Measured properties

| formula | work function [eV], measured |
|---|---|
| TiO2 | 4.2 |
| CaB6 (apparent (Richardson) work function) | 2.9 |
| W ((112) face, bcc, mean of 3 values) | 4.8 |
| Cr2O3 (catalyst support, p-type) | 5.8 |
| Zr (apparent Richardson value, uncorrected for temperature dependence) | 4.1 |
| Ni (thermionic) | 5.2 |
| InAs (F-43m, zincblende) | 4.5 |
| Fe | 4.6 |
| W (Im-3m, bcc, 298.15 K) | 4.4 |
| W ((116) face, Richardson plot slope) | 4.3 |
| RuO2 (uniformly oxidised above 600 C) | 5 |
| Te (approximate value) | 4.8 |
| MoO3 | 6.8 |
| SnO2 | 4.5 |
| In2O3 (spacecraft surface material) | 4.8 |
| SnO2 (film, strongly dependent on stoichiometry and oxygen content) | 4.8 |